Values from experiment

Q: What melting point has been measured for TiC0.98?
A: 3070 °C.

Q: What melting point has been measured for Sb2Te3?
A: 625 °C.

Task: give the experimental result for Fe2O3.
Answer: melting point 1570 °C

Q: What melting point has been measured for LiBH4 (hexagonal)?
A: 277 °C.